compound & method & diffusion prefactor D0 [cm²/s] \\
\hline
V (combined data from several sources, for N, 440 to 630 K) & experiment & 0.011 \\
Nb (polycrystal, for U, 2073 to 2273 K) & experiment & 6.5e-06 \\
Mo (Im-3m, bcc, bulk self-diffusion, for Mo) & experiment & 0.5 \\
Fe (α, interstitial, 0.02% C, for C, 297 to 347 K) & experiment & 0.032 \\
Fe0.2Pd0.8 (polycrystal, for Fe, 1373 to 1523 K) & experiment & 0.91 \\
Ti (polycrystal, β, for C, 1423 to 1923 K) & experiment & 0.0032 \\
Mo0.2Ti0.8 (polycrystal, for U, 1173 to 1673 K) & experiment & 2.7 \\
V (for H) & experiment & 0.00031 \\
Ni (for Ni, 1223 to 1523 K) & experiment & 2.4 \\
Ti (polycrystal, β, second term (A2) of two-exponential fit, for Ta, 1187 to 1873 K) & experiment & 0.0003 \\
Ni (chemical diffusion, about 1 at.% Mo, for Mo, 1423 to 1673 K) & experiment & 3 \\
Cd (P63/mmc, hcp, for Cd, 400 to 582 K) & experiment & 0.075 \\
Ni (fcc, for Ni) & experiment & 2.3 \\
Si (rapid thermal processing, from doped polysilicon layer, for As, along [100], 1323 to 1423 K) & experiment & 840 \\
Zr (for Nb, 1167 to 1433 K) & experiment & 0.00012 \\
Cu0.55Zn0.45 (Im-3m, polycrystal, β, A2 bcc, for Cu, 909 to 1143 K) & experiment & 0.038 \\